Experiments find that SnO (O 1s, for O) has a core-level binding energy of 530.1 eV.

Experiments find that Zr2N2O (film, N 1s, fitted component in mixed oxide-nitride coating, after sputtering, for N) has a core-level binding energy of 396.6 eV.

Experiments find that CuCl2 (2p3/2, for Cu) has a core-level binding energy of 934.8 eV.

Experiment gives Bi2Ti2O7 (Fd-3m, powder, pyrochlore, 4f7/2, C 1s at 284.68 eV, for Bi) a core-level binding energy of 159.18 eV.

Experiments find that CsBr (4d5/2, for Cs) has a core-level binding energy of 75.7 eV.

Experiment gives V (2s, for V) a core-level binding energy of 627.2 eV.

Experiments find that TiC (2p1/2, for Ti) has a core-level binding energy of 461 eV.

Experiments find that Fe3O4 (magnetite, 2p3/2, Fe3+ component, for Fe) has a core-level binding energy of 711.3 eV.